Values from experiment

DyFe0.8Mn1.2 (Fd-3m, powder, C15 (MgCu2 type)) | experimental | Curie temperature 230 K
BiCrO3 (film, weak ferromagnetism, pulsed laser deposited film) | experimental | Curie temperature 120 K